According to lab measurements, Zn (for Ga, 513 to 676 K) has a diffusion prefactor D0 of 0.018 cm²/s.
According to lab measurements, Li (polycrystal, 92.5% purity, for Au, 320 to 426 K) has a diffusion prefactor D0 of 0.21 cm²/s.
According to lab measurements, Cu (first term of two-exponential fit, for Cu, 573 to 1334 K) has a diffusion prefactor D0 of 0.13 cm²/s.
In the laboratory, Fe (Fm-3m, gamma, for S, 1473 to 1625 K) shows a diffusion prefactor D0 of 2.42 cm²/s.